Nb has no band gap: it is a metal.

Nb₃Be₂ is a metal, with no band gap.